- CeBrH2 (R-3m, for Ce-Br): bond length (experimental) 2.986 Å
- Sr9Zn4Cu2O14 (C2/m, shorter of two Cu-O distances, for Cu-O): bond length (experimental) 1.81 Å
- K3W2Cl9 (terminal Cl, for W-Cl): bond length (experimental) 2.4 Å
- InGaZnO4 (shortest distance, mixed Ga/Zn site, from single-crystal structure data, for (Ga,Zn)-O): bond length (experimental) 1.93 Å
- FeSb2S4 (berthierite, for Sb-S): bond length (experimental) 2.5 Å
- Bi1.8Ce0.2Mo3O12 (powder, ordered defect scheelite, Mo(3)-O(8) bond, for Mo-O): bond length (experimental) 1.93 Å
- Ir (for Ir-Ir): bond length (experimental) 2.709 Å
- Ta (Im-3m, bcc, for Ta-Ta, 298 K): bond length (experimental) 2.856 Å
- Li15Si4 (I-43d, for Li-Si): bond length (experimental) 2.652 Å
- Ba2CuO2I (P21/m, for Cu-O): bond length (experimental) 1.8 Å
- Pr2Zr3(MoO4)9 (R-3c, average, second Mo-O polyhedron, for Mo-O): bond length (experimental) 1.764 Å
- Al2O3 (R-3c, corundum, for Al-O): bond length (experimental) 1.855 Å
- Sr (α, ccp, for Sr-Sr, 298 K): bond length (experimental) 4.29 Å
- RuAs2 (Pnnm, marcasite/loellingite type, two of the six cation-anion bonds, for Ru-As, 298 K): bond length (experimental) 2.448 Å
- (ClF2)(SbF6) (average within the cation, for Cl-F): bond length (experimental) 1.57 Å
- Sr (Im-3m, γ, bcc, high-temperature phase, stable above 878 K, for Sr-Sr): bond length (experimental) 4.22 Å
- MnO2 (P42/mnm, rutile (β), axial, for Mn-O, 298 K): bond length (experimental) 1.8981 Å
- BrF2SbF6 (orthorhombic, terminal F in anion, for Sb-F): bond length (experimental) 1.835 Å
- Tl2Fe3S4 (Ibam, Cs2Mn3S4 type, for Fe-Fe): bond length (experimental) 2.72 Å
- CoPt (disordered, average over random site occupation, 298 K): bond length (experimental) 2.653 Å
- Ni(ClO3)2(H2O)6 (Pa-3, for Ni-O): bond length (experimental) 2.054 Å
- Ba2Cu(OH)6 (tetragonally distorted K2PtCl6 type, four short Cu-OH bonds of Jahn-Teller elongated octahedron, for Cu-O): bond length (experimental) 1.97 Å
- Na4XeO6(H2O)8 (for Xe-O): bond length (experimental) 1.86 Å
- TlPd5As (P4/mmm, powder, tetragonal, for Pd-As): bond length (experimental) 2.45 Å
- LiAs (shorter of two As-As chain bonds, for As-As): bond length (experimental) 2.45 Å
- Ti6Sn5 (P63/mmc, α, hP22, for Ti-Sn): bond length (experimental) 2.635 Å
- K2PtCl4 (P4/mmm, for K-Cl): bond length (experimental) 3.28 Å
- MoO2 (distorted rutile, short distance of alternating Mo-Mo chain, for Mo-Mo): bond length (experimental) 2.5 Å
- Mg2(PO4)Cl (mean over PO4 tetrahedra, for P-O): bond length (experimental) 1.54 Å
- CoSO4(H2O)6 (C2/c, average, for S-O): bond length (experimental) 1.46 Å
- CrSb2 (Pnnm, marcasite/loellingite type, two of the six cation-anion bonds, for Cr-Sb, 298 K): bond length (experimental) 2.712 Å
- AlSb (for Al-Sb): bond length (experimental) 2.66 Å